Values from experiment

[experimental] K3LaCl6: melting point = 625 °C
[experimental] Sn (at 1 atm): melting point = 231 °C
[experimental] VN (approximate): melting point = 2100 °C
[experimental] (LaAlO3)0.3(Sr2AlTaO6)0.7: melting point = 1840 °C
[experimental] ReB2 (hexagonal, approximate): melting point = 2400 °C
[experimental] SiO2 (tridymite, metastable melting point): melting point = 1700 °C
[experimental] Re (P63/mmc, hcp): melting point = 3130 °C
[experimental] Zn(NO3)2(H2O)1: melting point = 73 °C
[experimental] PbTe (rock salt): melting point = 924 °C
[experimental] Ag (oxygen-free): melting point = 962 °C
[experimental] Li2SiO3: melting point = 1170 °C
[experimental] TiO2 (rutile): melting point = 1820 °C
[experimental] RbCl (cubic): melting point = 718 °C
[experimental] Fe17Pr2 (incongruent): melting point = 1110 °C
[experimental] HgIn2Se4 (incongruent, peritectic): melting point = 830 °C
[experimental] Ca2Fe2O5 (incongruent): melting point = 1440 °C
[experimental] Mo5Si3 (tetragonal): melting point = 2160 °C
[experimental] Co(IO3)2(H2O)6 (melt decomposes): melting point = 61 °C
[experimental] Ti: melting point = 1680 °C
[experimental] PSBr3 (Pa-3): melting point = 35 °C
[experimental] Ta2O5 (triclinic): melting point = 1870 °C
[experimental] Nb2O5 (H, approximate): melting point = 1500 °C
[experimental] BrO2F (solid): melting point = -9 °C
[experimental] Lu2S3 (R-3c, ε, Al2O3 structure): melting point = 1850 °C